## W ((310) face)
Measured results
work function: 4.35 eV

## Bi (298 K)
Measured results
work function: 4.46 eV

## Er
Measured results
work function: 3.2 eV

## Ta (value at 0 K)
Measured results
work function: 4.1 eV

## W (capacitor top electrode material)
Measured results
work function: 4.75 eV

## Sn
Measured results
work function: 4.21 eV

## W (clean, bulk)
Measured results
work function: 4.54 eV

## Ta (Im-3m, (100) face, bcc, mean of published values)
Measured results
work function: 4.15 eV

## Ru (P63/mmc, close-packed hexagonal)
Measured results
work function: 4.52 eV

## Ni
Measured results
work function: 5.02 eV

## Bi
Measured results
work function: 4.22 eV

## Nb (bcc)
Measured results
work function: 4.01 eV